Measurements on Bi3.75Pr0.25Ti3O12 (powder, orthorhombic) yield a unit cell of a = 5.421 Å, b = 5.431 Å, c = 32.783 Å.
By experiment, one obtains for Rb2ReBr6 (Fm-3m, powder, K2PtCl6 type) a unit cell of a = 10.49 Å.
By experiment, one obtains for LuC2 (I4/mmm, CaC2 type, along c) a unit cell of c = 5.964 Å.
By experiment, one obtains for (H3O)V(P2O7) a unit cell of a = 7.519 Å, b = 10.054 Å, c = 8.244 Å.
By experiment, one obtains for Ba7Nb3.8Cr0.2MoO20.1 (P-3m1, powder, 7H polytype, 298 K) a unit cell of a = 5.861 Å, c = 16.542 Å.
By experiment, one obtains for LaFe0.95Zn0.05O3 (powder, orthorhombic perovskite, Pbnm) a unit cell of a = 5.554 Å, b = 5.563 Å, c = 7.852 Å.
Measurements on Fe3(PO4)2(OH)2(H2O)6 (ferrostrunzite) yield a unit cell of a = 10.23 Å, b = 9.77 Å, c = 7.37 Å.
By experiment, one obtains for K2Cr2O7 (monoclinic) a unit cell of a = 7.47 Å, b = 7.35 Å, c = 12.97 Å.